Task: give the experimental result for AlP (F-43m, zincblende, to NiAs structure, equilibrium value, large hysteresis).
Answer: transition pressure 9.5 GPa

Task: give the experimental result for FeS (NiAs derivative type, approximate, to metallic phase).
Answer: transition pressure 7 GPa

Task: give the experimental result for GaAs (F-43m, zincblende, to orthorhombic GaAs-II, onset of transition).
Answer: transition pressure 12.5 GPa

Task: give the experimental result for Ba24Ge100 (clathrate, to a distorted high-pressure structure, not identified, 298 K).
Answer: transition pressure 3.2 GPa